## U (Im-3m, γ, bcc, high-temperature phase, stable above 1049 K)
Experimental results
unit cell: a = 3.525 Å

## W (293 K)
Experimental results
unit cell: a = 3.158 Å

## Zn0.65Ge0.35Co0.7Mn1.3O4 (spinel, solid solution at the cubic-tetragonal composition boundary, 298 K)
Experimental results
unit cell: a = 8.395 Å

## Y0.92Er0.08BO3 (H-YBO3 (high-temperature vaterite-type, monoclinic C2/c), unquenchable high-temperature phase, 11B-enriched)
Experimental results
unit cell: a = 12.202 Å, b = 7.067 Å, c = 9.342 Å

## La3Ba4Na3(PO4)6F2 (P63/m, apatite)
Experimental results
unit cell: a = 9.856 Å, c = 7.369 Å

## Zn(ClO2)2(H2O)2 (monoclinic)
Experimental results
unit cell: a = 8.67 Å, b = 6.88 Å, c = 9.38 Å

## YbFeMnO4 (R-3m, (1,1)-type)
Experimental results
unit cell: c = 25.62 Å

## Nd3B2N4 (orthorhombic)
Experimental results
unit cell: c = 10.756 Å

## YCoGa5 (P4/mmm, HoCoGa5 type)
Experimental results
unit cell: a = 4.218 Å, c = 6.805 Å

## Mg2Cu3Ge (Cu3Mg2Si type, hexagonal)
Experimental results
unit cell: a = 5.058 Å, c = 8.051 Å

## Cu5FeS4 (bornite, cubic, metastable phase)
Experimental results
unit cell: a = 10.94 Å

## ZrAg (P4/nmm, TiCu type (B11))
Experimental results
unit cell: a = 3.47 Å

## TlCNO (tetragonal, KN3 type)
Experimental results
unit cell: a = 6.232 Å, c = 7.32 Å

## CuGe2P3 (F-43m, E1, F-43m)
Experimental results
unit cell: a = 5.368 Å

## TiAu (β, two-phase alloy, 48 at.% Au)
Experimental results
unit cell: a = 4.63 Å, b = 2.944 Å, c = 4.88 Å

## Be3Sc2Si6O18 (P6/mcc, bazzite)
Experimental results
unit cell: a = 9.521 Å, c = 9.165 Å

## Mg12Ce (I4/mmm, Mg12Ce(I), Mn12Th type)
Experimental results
unit cell: a = 10.33 Å, c = 5.964 Å

## NaI
Experimental results
unit cell: a = 6.462 Å

## H2 (hcp, 2 K)
Experimental results
unit cell: c = 6.12 Å

## Nd0.5Bi0.5MnO3 (powder, orthorhombic perovskite, nominal composition, minor Bi2O3 impurity, 298 K)
Experimental results
unit cell: a = 5.432 Å, b = 5.771 Å

## Rb(VO)(H2O)Ga(PO4)2
Experimental results
unit cell: a = 7.928 Å, b = 8.049 Å, c = 13.983 Å

## Co (cubic, 568 K)
Experimental results
unit cell: a = 3.573 Å

## Tm9.33(SiO4)6O2 (P63/m, powder, apatite)
Experimental results
unit cell: a = 9.3 Å, c = 6.666 Å

## Ca6La4(GeO4)6 (apatite)
Experimental results
unit cell: a = 9.84 Å, c = 7.21 Å

## Li3P (P63/mmc, Na3As type)
Experimental results
unit cell: a = 4.26 Å, c = 7.58 Å

## U6Fe0.5Co0.5 (I4/mcm, U6Mn type)
Experimental results
unit cell: a = 10.34 Å, c = 5.22 Å

## LiZn (Fd-3m, B32 (NaTl type))
Experimental results
unit cell: a = 6.209 Å

## Cu2ZnSnS4 (off-stoichiometric, Cu/(Zn+Sn)=0.99, Zn/Sn=0.90)
Experimental results
unit cell: a = 5.434 Å, c = 10.838 Å

## Rb2H2P2O7(H2O)0.5
Experimental results
unit cell: a = 19.55 Å, b = 10.534 Å, c = 7.784 Å

## Cl (iodine structure)
Experimental results
unit cell: a = 6.29 Å, b = 4.5 Å, c = 8.21 Å

## CsSb (orthorhombic)
Experimental results
unit cell: a = 7.57 Å, b = 7.34 Å, c = 13.27 Å

## RbTbSiS4 (orthorhombic)
Experimental results
unit cell: a = 6.349 Å, b = 6.614 Å, c = 16.964 Å